Experimental results

- NaBF(CN)3: melting point (lab-measured) 256 °C
- Tl2S: melting point (lab-measured) 448.5 °C
- BaF2: melting point (lab-measured) 1355 °C
- PbTe (altaite, congruent): melting point (lab-measured) 924 °C
- Li10SnP2S12 (approximate): melting point (lab-measured) 700 °C
- ScI3: melting point (lab-measured) 945 °C
- Al3Mg4 (congruent): melting point (lab-measured) 463 °C
- Y5Tl3: melting point (lab-measured) 1470 °C
- NiS2 (vaesite, congruent): melting point (lab-measured) 1022 °C
- FeB (congruent): melting point (lab-measured) 1650 °C
- K0.45Na0.55CN (solid solution at melting minimum): melting point (lab-measured) 500 °C
- CdAg (incongruent): melting point (lab-measured) 722 °C
- TiC (approximate value): melting point (lab-measured) 3000 °C
- NpF6: melting point (lab-measured) 53 °C
- Li4Si (incongruent): melting point (lab-measured) 633 °C
- NiO: melting point (lab-measured) 1960 °C
- Al(NO3)3(H2O)8: melting point (lab-measured) 88 °C
- AgBr (cubic): melting point (lab-measured) 419 °C
- LuI3 (BiI3 type, doped with 2% Ce): melting point (lab-measured) 1050 °C
- BI3: melting point (lab-measured) 50 °C
- Rh0.683Ni0.317: melting point (lab-measured) 1650 °C
- Cu2GeS3: melting point (lab-measured) 932 °C
- NiSb (hexagonal): melting point (lab-measured) 1158 °C
- BeF2: melting point (lab-measured) 548 °C